{"formula": "NH4Cl (Pm-3m, at 589 nm, sal-ammoniac)", "source": "lab-measured", "refractive index": 1.639}
{"formula": "Au (at 10000 nm)", "source": "lab-measured", "refractive index": 11.5}
{"formula": "NH4HCO3 (at 589 nm, greatest principal value, 298 K)", "source": "lab-measured", "refractive index": 1.555}
{"formula": "K2Pd(CN)4(H2O)3 (least principal value)", "source": "lab-measured", "refractive index": 1.468}